Values from experiment

- Mn0.8Ni0.2 (γ, fcc): Néel temperature (experimental) 430 K
- FeTa2O6 (approximate): Néel temperature (experimental) 10 K
- MnCl2(H2O)4: Néel temperature (experimental) 1.626 K
- MnCl2 (upper of two magnetic transitions, zero field, to partly disordered phase): Néel temperature (experimental) 1.96 K
- CuO (monoclinic, onset of incommensurate helical order; commensurate antiferromagnetic below 212 K): Néel temperature (experimental) 231 K
- Nd (higher of two listed transitions): Néel temperature (experimental) 18 K
- DyCrO3 (Pnma, distorted perovskite, Cr3+ sublattice ordering, for Cr): Néel temperature (experimental) 146 K
- HoMn0.8Cr0.2O3 (Pnma, orthorhombic GdFeO3 type, upper of two Néel temperatures (Mn/Cr and Ho moments order separately)): Néel temperature (experimental) 95 K